Experimental results

## Al (film, at 10000 nm, freshly evaporated mirror coating, normal incidence)
Measured results
reflectance: 98.7 %

## PbS (galena, approximate, visible light)
Measured results
reflectance: 43 %

## Cu9S5 (at 480 nm, digenite, natural mineral, polished section)
Measured results
reflectance: 25.2 %

## FeSe2 (Pnnm, at 580 nm, ferroselite, R1, lower of two polarisations)
Measured results
reflectance: 47.3 %

## Cu3(VO4)2 (P-1, at 546 nm, mcbirneyite)
Measured results
reflectance: 17.5 %

## Ni (at 10000 nm, polished, 293 K)
Measured results
reflectance: 95.5 %

## Ni (at 2000 nm)
Measured results
reflectance: 84.4 %

## Cu2S (at 546 nm, chalcocite, polished mineral surface, in air)
Measured results
reflectance: 33 %

## Cu7Hg6 (at 580 nm, kolymite)
Measured results
reflectance: 73.6 %

## Zn (at 9380 nm)
Measured results
reflectance: 98.1 %

## W (at 2500 nm, polished, near-normal incidence (10 deg), in vacuum, 1632 K)
Measured results
reflectance: 85 %

## MnOOH (at 580 nm, manganite (γ), greatest principal value)
Measured results
reflectance: 20.7 %

## TiN0.4C0.6 (at 650 nm)
Measured results
reflectance: 40 %

## Ag2S (acanthite, white light, in air, polished section)
Measured results
reflectance: 32 %

## C (P63/mmc, at 600 nm, graphite, maximum)
Measured results
reflectance: 22 %

## GaAs (at 1060 nm, 298 K)
Measured results
reflectance: 31 %

## Au (film, at 500 nm)
Measured results
reflectance: 47.7 %

## Al (at 950 nm)
Measured results
reflectance: 91 %

## Au (film, at 300 nm)
Measured results
reflectance: 38.6 %

## Rh (at 600 nm, specular, Heraeus data)
Measured results
reflectance: 80 %

## Pd9Te4 (P21/c, at 420 nm, telluropalladinite, polished section)
Measured results
reflectance: 44.6 %

## AgBiTe2 (at 400 nm, volynskite, R2, maximum for anisotropic grain)
Measured results
reflectance: 58.1 %

## Ag (at 600 nm)
Measured results
reflectance: 99 %

## CuS2 (Pa-3, at 496 nm, pyrite type)
Measured results
reflectance: 17 %